Laboratory data

[lab-measured] CdSe (P63mc, wurtzite, A exciton): exciton binding energy = 0.016 eV